- Ga (fitted from about one third of Debye temperature up to it, resistivity): Debye temperature (experimental) 215 K